Laboratory data

compound & method & activation energy of diffusion [eV] \\
\hline
Ti (Im-3m, β, above about 1200 C, for Zr) & experiment & 1.5351 \\
Nb (bcc, dilute limit, for D) & experiment & 0.127 \\
Si (for S, 1273 to 1473 K) & experiment & 1.82 \\
PbS (Pb excess 1e18 per cm3, for Pb, 773 to 1073 K) & experiment & 1.5 \\
Ge (for H, 1073 to 1183 K) & experiment & 0.38 \\
La0.6Sr0.4CoO3 (film, grain bulk, approximate, oxygen-deficient, for Sm) & experiment & 3.5 \\
GaAs (for Zn) & experiment & 2.5 \\
GaP (diffusion from A face, for Au, 1323 to 1523 K) & experiment & 2.5 \\
NiAl (lattice diffusion, for Ni) & experiment & 3.1 \\
Ni (low concentration, for Mn) & experiment & 2.9097 \\
Nb (above 0 C, dilute H, for H) & experiment & 0.106 \\
SiC (p-type, for C, along c) & experiment & 6.136 \\